Experiment gives SiC (6H, laterally homogeneous contact, with Pd) a Schottky barrier for electrons of 1.35 eV.